Measured properties

By experiment, one obtains for SiO2 (amorphous, fused silica, molecular oxygen diffusion, for O) an activation energy of diffusion of 1.17 eV.

Measurements on Zn (for Zn, along c) yield an activation energy of diffusion of 0.885 eV.

Measurements on S (monoclinic, above 100 C, for S) yield an activation energy of diffusion of 2.0294 eV.

Measurements on InSb (for Cd, 681 to 773 K) yield an activation energy of diffusion of 1.2 eV.

Measurements on Ag (impurity diffusion, for Au) yield an activation energy of diffusion of 2 eV.

Measurements on LiNbO3 (for Yb, along a, 1203 to 1403 K) yield an activation energy of diffusion of 1.64 eV.

By experiment, one obtains for Ge (for Sb) an activation energy of diffusion of 2.42 eV.

By experiment, one obtains for Fe (Im-3m, bcc, for N) an activation energy of diffusion of 0.768 eV.